Reported measurements

TlBr0.42I0.58 (KRS-5, nominal composition, 298 K) by measurement -> density 7.37 g/cm³
SrCl2(H2O)6 (listed as specific gravity, 290 K) by measurement -> density 1.933 g/cm³
Pm (298 K) by measurement -> density 7.26 g/cm³
Cu (hard-drawn) by measurement -> density 8.94 g/cm³
Na3KAl4Si4O16 (nepheline) by measurement -> density 2.6 g/cm³
NH4N(NO2)2 (solid, 298 K) by measurement -> density 1.81 g/cm³
Ga0.5In1.5Se3 (β-In2Se3 type) by measurement -> density 5.42 g/cm³
AgTl3Pb4As11Sb9S36 (écrinsite, triclinic, calculated from X-ray cell) by measurement -> density 4.96 g/cm³
CuSO4(H2O)5 (blue vitriol) by measurement -> density 2.28 g/cm³
NaCN (Fm-3m, cubic, NaCl type (NaCN I), 473 K) by measurement -> density 1.546 g/cm³
(Na2O)7(P2O5)(V2O5)8(MoO3)10(H2O)44 (printed as specific gravity) by measurement -> density 2.0308 g/cm³
ZnS (F-43m, zincblende, natural, 0.38 wt% Fe, 0.34 wt% Co) by measurement -> density 4.033 g/cm³
CoAsS (cobaltite, given as specific gravity, 298 K) by measurement -> density 6.33 g/cm³
Pb3Bi2S6 (Cmcm, lillianite) by measurement -> density 7.14 g/cm³
Mg3(AsO4)2(H2O)8 (C2/m, hoernesite) by measurement -> density 2.57 g/cm³
SiC (whiskers, typical manufacturer value) by measurement -> density 3.2 g/cm³
K2CO3 (298 K) by measurement -> density 2.43 g/cm³
Ca3Al2O6 (cubic) by measurement -> density 3 g/cm³
Ca0.15Zr0.85O1.85 (Fm-3m, fluorite, sample formed at 1600 C) by measurement -> density 5.477 g/cm³
TlAl(SO4)2(H2O)12 by measurement -> density 2.322 g/cm³
MgAl2O4 (spinel, natural, 298 K) by measurement -> density 3.633 g/cm³
CoP (orthorhombic) by measurement -> density 6.24 g/cm³
Ti0.7163Cr0.2837 (β, brine quenched) by measurement -> density 5.027 g/cm³
CaLi0.5Os0.5O3 (perovskite, X-ray density) by measurement -> density 5.163 g/cm³
Al2O3 (α, whisker) by measurement -> density 3.96 g/cm³
NaCa2Si3O8(OH) (P-1, pectolite-1A, calculated from X-ray cell) by measurement -> density 2.906 g/cm³
IF5 (273.15 K) by measurement -> density 3.678 g/cm³
CaSO4(H2O)2 (C2/c, gypsum, specific gravity of mineral) by measurement -> density 2.32 g/cm³
CsZr2(PO4)3 (X-ray density) by measurement -> density 3.75 g/cm³
CuY3GeS7 (hexagonal, calculated from X-ray cell) by measurement -> density 4.314 g/cm³
ErFeO3 (Pnma, X-ray density) by measurement -> density 8.069 g/cm³
PbS (Fm-3m, galena, given as specific gravity) by measurement -> density 7.5 g/cm³